Measured properties

According to lab measurements, Au (standard enthalpy of atomization, 298 K) has a cohesive energy of 368 kJ/mol.
According to lab measurements, Al (standard enthalpy of atomisation, not 0 K, 298 K) has a cohesive energy of 329.7 kJ/mol.
According to lab measurements, Th (heat of sublimation at 25 C, 298 K) has a cohesive energy of 597.5 kJ/mol.
In the laboratory, Si (standard enthalpy of atomization) shows a cohesive energy of 450 kJ/mol.
In the laboratory, Bi (enthalpy of atomization of the standard state, 298 K) shows a cohesive energy of 207 kJ/mol.
According to lab measurements, Au (standard atomization enthalpy) has a cohesive energy of 369 kJ/mol.
In the laboratory, La (hexagonal close-packed, sublimation enthalpy, 298 K) shows a cohesive energy of 431.2 kJ/mol.
According to lab measurements, Ba (standard enthalpy of atomization, 298 K) has a cohesive energy of 178 kJ/mol.